Laboratory data

| formula | bond length [Å], experimental |
|---|---|
| BeO (P63mc, wurtzite (bromellite), for Be-O) | 1.64 |
| CuCl2(H2O)2 (two short Cu-Cl bonds, for Cu-Cl) | 2.31 |
| NH4POS(NH2)2 (P21, for P-S) | 1.992 |
| LiZnSb (P63mc, GaGeLi type, for Zn-Sb) | 2.69 |
| CaTiSiO5 (sphene, mean of 4 bonds, for Si-O) | 1.639 |
| Tl0.96Pb0.04Sr2CuO4.65 (Pmmm, orthorhombic 1201, mixed Tl,Pb site, for Tl-O) | 2.224 |
| LiGe2N3 (LiSi2N3 type, orthorhombic, average, for Ge-N) | 1.82 |
| PdO (for Pd-O) | 2.01 |
| CaTe (for Ca-Te) | 3.173 |
| Nd0.8Sr0.2Mn0.9Co0.1O3 (Pnma, powder, orthorhombic perovskite, mean B-O, mixed Mn/Co site, sol-gel sample, for Mn-O) | 1.961 |
| Dy6C2OI9 (P6/m, shared edge between condensed octahedra, for Dy-Dy) | 3.1932 |
| Mg2SiO4 (Fd-3m, γ, spinel type (ringwoodite), for Si-O) | 1.655 |
| Rh2P (fluorite, for Rh-P) | 2.39 |
| VP (P63/mmc, NiAs type, for V-P) | 2.407 |
| BN (F-43m, zinc blende, for B-N) | 1.565 |
| CuN3 (I41/a, for Cu-N) | 2.23 |
| N2H5ClO4 (C2/c, to O(3) site, for Cl-O) | 1.435 |
| Ag2O (mean Ag-O distance, for Ag-O) | 2.06 |
| Sb2Te3 (R-3m, tetradymite, shorter of two Sb-Te distances, for Sb-Te) | 2.98 |
| Fe2TiO4 (Fd-3m, spinel, for Ti-O) | 2.06 |
| Mn3SnC (cubic, for Mn-C, 298 K) | 1.998 |
| (NH4)4P4O12 (Cmce, P(2)-O(4), bridging oxygen, for P-O) | 1.6 |
| Nd2Zr3(MoO4)9 (average over Nd-O polyhedron, for Nd-O) | 2.479 |
| LaFeO3 (Pnma, powder, orthorhombic perovskite, Pbnm, Fe-O2 bond, for Fe-O) | 2.008 |
| (NH4)2CrO4 (average, for Cr-O) | 1.658 |
| Pb (cubic close-packed, for Pb-Pb) | 3.49 |
| Ni (for Ni-Ni) | 2.48 |
| Ba1.14Mo8O16 (shortest distance in elongated 8-electron Mo4 cluster, for Mo-Mo) | 2.54 |
| ZrTe3 (P21/m, ZrSe3 type, variant B, intrachain chalcogen pair, for Te-Te) | 2.761 |
| SmZrF7 (average Zr-F, six-coordinate Zr, for Zr-F) | 2.006 |
| Tl2CO3 (O at 2.68 A from Tl, for C-O) | 1.28 |
| LaFeO3 (orthorhombic perovskite, Fe-O1 bond, Zn-series sample, for Fe-O) | 2.002 |